Laboratory data

Ga2Te3 by measurement -> band gap 1.3 eV
SiC (6H, indirect, 300 K) by measurement -> band gap 3.0 eV
ZnO (P63mc, film, wurtzite, direct, undoped stoichiometric, approximate) by measurement -> band gap 3.2 eV
K3Ta3B2O12 (powder, solid-state synthesis, later study) by measurement -> band gap 4.1 eV
PbSe (300 K) by measurement -> band gap 0.27 eV
WO3 by measurement -> band gap 2.4 eV
ZnSe (F-43m, zincblende, direct) by measurement -> band gap 2.77 eV
Al0.47In0.53As (direct, lattice matched to InP, 4 K) by measurement -> band gap 1.51 eV
CsGaGeSe4 (orthorhombic) by measurement -> band gap 2.14 eV
AlN (P63mc, wurtzite, light polarised E parallel to c, 300 K) by measurement -> band gap 5.74 eV
AlSb (F-43m, zincblende, 300 K) by measurement -> band gap 1.58 eV
BiOCl (approximate) by measurement -> band gap 3.5 eV
Sc2Se3 by measurement -> band gap 2.13 eV
InAs (zincblende, not room temperature) by measurement -> band gap 0.42 eV
Mg2Si (Fm-3m, antifluorite, indirect, at 0 K, 0 K) by measurement -> band gap 0.77 eV
ZnS (P63mc, wurtzite, direct, 300 K) by measurement -> band gap 3.93 eV
Ga0.2In0.8Sb (polycrystal, electrical and optical, 300 K) by measurement -> band gap 0.23 eV
Al2O3 (direct) by measurement -> band gap 8.8 eV
InAs0.09Sb0.91 (polycrystal, n-type, extrapolated to 0 K, electrical measurements, 0 K) by measurement -> band gap 0.2 eV
GaS (film, bilayer, 1.5 nm thick, approximate value) by measurement -> band gap 2.5 eV
ZnTe (cubic, 300 K) by measurement -> band gap 2.26 eV
SrTiO3 (indirect, EELS and VUV spectroscopy) by measurement -> band gap 3.25 eV
Cu2CdSnS4 (tetragonal) by measurement -> band gap 1.39 eV
Sr3MnSn2S8 (cubic) by measurement -> band gap 3.02 eV
MnSi1.73 (film, from resistivity above 500 K, approximate, resistivity vs temperature) by measurement -> band gap 0.45 eV
CuInS2 (film, sulfurized Cu/In layers, precursor Cu/In 1.8) by measurement -> band gap 1.52 eV
Cu2ZnSnSe4 (kesterite, direct, at zone centre, optical absorption) by measurement -> band gap 0.96 eV
Si (amorphous, 300 K) by measurement -> band gap 1.72 eV
GaAs (direct, 298 K) by measurement -> band gap 1.43 eV
AgI (F-43m, zincblende) by measurement -> band gap 2.8 eV
ZnS by measurement -> band gap 3.61 eV
CaO (Fm-3m, rock-salt) by measurement -> band gap 7.09 eV